| formula | saturation moment per atom [μB], lab-measured |
|---|---|
| Sr2FeMoO6 (double perovskite, low temperature, Fe/Mo antisite defects) | 0.36 |
| EuRu4P12 (filled skutterudite, at 5 T, only about 60% of Eu orders, impurity phases suspected, 5 K) | 0.253 |
| Ni (Fm-3m, fcc) | 0.6 |
| UCoGe | 0.023 |
| Ho3Ni7B2 (P63/mmc, at 7 T, 4.2 K) | 2 |
| Ni0.7Ti0.3Fe2O4 (Fd-3m, spinel, 10 K) | 0.1854 |
| ErAl1.70Ni0.30 (4.2 K) | 2.15 |
| Li0.5Fe0.5Cr2O4 | 0.014 |